Values from experiment

Experiment gives Rh0.501Ni0.499 a melting point of 1565 °C. Experiments find that Tl4SnS4 (congruent) has a melting point of 468 °C. Experiments find that SrNbCl7 (incongruent) has a melting point of 208 °C. Experiments find that TiAl (γ) has a melting point of 1460 °C. Experiments find that NaAlH4 has a melting point of 183 °C. Experiment gives GaPt a melting point of 1104 °C. Experiment gives POBrCl2 a melting point of 13 °C. Experiments find that PbTiO3 (perovskite, approximate) has a melting point of 1255 °C.